composition, source, unit cell
"MnSiO3 (rhodonite, 298 K)", experimental, "a = 7.682 Å, b = 11.818 Å, c = 6.707 Å"
"UFeGa (P-62m, Fe2P type, along a)", experimental, a = 6.731 Å
"Ti (Im-3m, bcc, high-temperature form, above 880 C)", experimental, a = 3.32 Å
"Ba2NaNb5O15 (orthorhombic tungsten bronze, subcell, c not doubled)", experimental, c = 3.995 Å
"Se (α, hexagonal A8)", experimental, "a = 4.365 Å, c = 4.958 Å"
Sc2O3 (monoclinic), experimental, "a = 13.17 Å, b = 3.194 Å, c = 7.976 Å"
"Ba7.98Ga15.89Cu0.008Sn30.10 (I-43m, type-VIII clathrate, 300 K)", experimental, a = 11.59 Å
"MgZn2 (P63/mmc, MgZn2 type (C14))", experimental, "a = 5.22 Å, c = 8.56 Å"
TmTe3 (NdTe3 type), experimental, "a = 4.274 Å, b = 25.34 Å, c = 4.274 Å"
Cu2BaSnS4 (trigonal), experimental, a = 6.353 Å
"(SnSe)3.45VSe2 (film, SnSe sublattice of misfit layer compound)", experimental, a = 5.992 Å
"ThAu2 (P6/mmm, AlB2 type)", experimental, "a = 4.74 Å, c = 3.402 Å"